Reported measurements

Pr2Fe2Co12B (powder, extrapolated to 1/H = 0, 295 K) | experimental | saturation moment per atom 1.42 μB
SmCo12B6 (R-3m, at 2 T, 4 K) | experimental | saturation moment per atom 0.373 μB
Fe0.929Al0.071 | experimental | saturation moment per atom 2.05 μB
Ce0.6Nd0.4Al2 (4.2 K) | experimental | saturation moment per atom 0.39 μB